Reported measurements

- YBa2Cu3O7 (Pmmm, orthorhombic, in-layer Cu(2)-O(2), for Cu-O): bond length (lab-measured) 1.9 Å
- Nb2Se9 (short bond of alternating Nb chain, for Nb-Nb): bond length (lab-measured) 2.9 Å
- BaGeO3 (terminal (non-bridging) oxygen, for Ge-O): bond length (lab-measured) 1.7 Å
- CsI2Br (within I2Br- ion, for I-I): bond length (lab-measured) 2.8 Å
- Pr2Fe17 (dumbbell pair, approximate, for Fe-Fe): bond length (lab-measured) 2.4 Å
- Co2SiO4 (Fd-3m, spinel (γ), for Co-O): bond length (lab-measured) 2.1 Å
- KNd(PO3)4 (P21, α, average, 8-coordinate Nd, for Nd-O): bond length (lab-measured) 2.4 Å
- FeSb2 (Pnnm, marcasite/loellingite type, two of the six cation-anion bonds, for Fe-Sb, 298 K): bond length (lab-measured) 2.6 Å
- K2NaCrF6 (Fm-3m, powder, elpasolite, for Na-F): bond length (lab-measured) 2.2 Å
- MoNCl3 (P-1, shortest Mo-N, at Mo(1), for Mo-N): bond length (lab-measured) 1.6 Å
- La2CuO4 (four short bonds of elongated octahedron, for Cu-O, in the basal plane): bond length (lab-measured) 1.9 Å
- Al2SiO5 (kyanite, mean of six, M3 site, for Al-O): bond length (lab-measured) 1.9 Å
- Cs2Ti4Nb6Cl18O6 (mean, inner Cl ligand, for Nb-Cl): bond length (lab-measured) 2.5 Å
- Ca(OH)2 (for O-H): bond length (lab-measured) 0.94 Å
- LiZnN (F-43m, fluorite-derived, mean over 4 neighbours, for Zn-N): bond length (lab-measured) 2.1 Å
- Ga2SnTa5 (I4/mcm, W5Si3 type, for Ta-Ga): bond length (lab-measured) 2.7 Å
- Pb (for Pb-Pb): bond length (lab-measured) 3.5 Å
- KSnOPO4 (mean of six bonds, Sn1 octahedron, for Sn-O): bond length (lab-measured) 2.1 Å
- CaAl2Si2O7(OH)2(H2O) (Cmcm, lawsonite, mean, tetrahedron, for Si-O): bond length (lab-measured) 1.6 Å
- HgO (for Hg-O): bond length (lab-measured) 2 Å
- S (P21/c, β-S8 (monoclinic), mean, molecules on disordered sites, for S-S, 218 K): bond length (lab-measured) 2 Å
- Zr (β (bcc), high-temperature phase, for Zr-Zr): bond length (lab-measured) 3.1 Å
- OsCl4 (Cmmm, high-temperature form, terminal Cl, for Os-Cl): bond length (lab-measured) 2.3 Å
- YBa2Cu3O7 (orthorhombic, Cu(2)-O(3) bond, for Cu-O): bond length (lab-measured) 2 Å